composition	heat capacity (experimental) [J/(mol K)]
Cd (99.9% Cd, 298.16 K)	26
Ti (hexagonal, 273 to 373 K)	26
MgO (mean over 32-212 F, 273 to 373 K)	37.4
Mn (298.15 K)	26.22
Ni (273 K)	25.2
K2CO3 (298 K)	114.53
Ta (bcc, 293 K)	25
Ba (Im-3m, bcc, 298 K)	27.5
As (crystallised, mean over the temperature range, 294 to 341 K)	26
Rb (298 K)	31.1
Cd (P63/mmc, hcp, 293 K)	26.1
NaAlO2 (298 K)	73.5
Au (mean over temperature range, 273 to 373 K)	26
Os	24.56
KH2AsO4 (304 K)	131
Mo2B5	130
CrCl2 (298 K)	70.6
NaF (Fm-3m)	47.19
Ti	25.3
Sn (cast, 273 to 373 K)	27.8
CeO2 (Fm-3m, C1 type, fluorite, 298 K)	61.6
Ni (Fm-3m, fcc, mean over 0-100 C, 273 to 373 K)	26.4
C (graphite, pyrolytic, 300 K)	8.49
Pu (mean over the range, 273 to 373 K)	34.2
PbS (Fm-3m, galena, 282 K)	50.2
AgSCN (C2/c, 298 K)	63
Cr23C6 (298 K)	626
Mg (mean over the range, 273 to 373 K)	25.3
Se (amorphous, glassy, 298.15 K)	25.69
Si3N4 (ceramic, commercial dense grade)	98
Ca(OH)2 (273 K)	84.05
Mn (α-Mn, 300 K)	26.4